Cu0.682Al0.281Ni0.037 (bcc austenite β, 298 K) | experimental | density 7.055 g/cm³
Sn (Fd-3m, grey tin (cubic), 293 K) | experimental | density 5.81 g/cm³
FeS2 (Pa-3, pyrite, 298 K) | experimental | density 5.013 g/cm³
PbS (galena, specific gravity) | experimental | density 7.6 g/cm³
Ti (hexagonal) | experimental | density 4.54 g/cm³
USnTe (tetragonal, calculated from X-ray cell) | experimental | density 9.7 g/cm³
CuCl (nantokite, 298 K) | experimental | density 4.136 g/cm³
Th2N2Se (P-3m1, Ce2O2S type, X-ray density) | experimental | density 9.43 g/cm³
Al2(OH)3(PO4)(H2O) (Pna21, senegalite) | experimental | density 2.55 g/cm³
Al2O3 (sapphire) | experimental | density 3.987 g/cm³
Mn7(OH)6Si3O10 (gageite) | experimental | density 3.58 g/cm³
Ta2Be17 | experimental | density 5.1 g/cm³
Pb0.9765Tl0.0235 (77 K) | experimental | density 11.556 g/cm³
SrCdBi2 (I4/mmm, SrZnBi2 type, X-ray density) | experimental | density 8.35 g/cm³
Be3Al2Si6O18 (P6/mcc, beryl, natural pale green beryl, minor Fe, Mg, Na and water) | experimental | density 2.7 g/cm³
Na2ZnSi2O6 (Fdd2, zinc chkalovite) | experimental | density 3.1 g/cm³
CoSO4(H2O)6 (C2/c, moorhouseite) | experimental | density 2.04 g/cm³
CeBr3 | experimental | density 5.23 g/cm³
CaFFeAs (P4/nmm, ZrCuSiAs type) | experimental | density 4.89 g/cm³
NH4Ga(SO4)2(H2O)12 (cubic alum) | experimental | density 1.784 g/cm³
Mn3Al2(SiO4)3 (spessartite, printed as specific gravity of mineral) | experimental | density 4.2 g/cm³
Cu3SbS3 (skinnerite, monoclinic) | experimental | density 5.07 g/cm³
TiH2 (face-centred tetragonal) | experimental | density 3.91 g/cm³
Cu5As2 (P63/mmc, koutekite, hexagonal, calculated from unit cell) | experimental | density 8.38 g/cm³
Fe (α, 293 K) | experimental | density 7.86 g/cm³
RuS2 (cubic) | experimental | density 6.14 g/cm³
KCl (sylvite) | experimental | density 1.98 g/cm³
BaFe12O19 (P63/mmc, ceramic, M-type hexaferrite, X-ray density) | experimental | density 5.358 g/cm³
FeO (Fm-3m, wüstite, NaCl type, iron-deficient Fe1-xO) | experimental | density 5.7 g/cm³
TiN (cubic, theoretical (X-ray) density) | experimental | density 5.44 g/cm³
Mg(NH4)2(PO3OH)2(H2O)4 (Pbca, schertelite, calculated from X-ray cell) | experimental | density 1.84 g/cm³
SnO2 (P42/mnm, cassiterite, specific gravity of gem mineral) | experimental | density 6.95 g/cm³